Mo3Os
Band gap: 0 eV

Be5Os
Band gap: 0 eV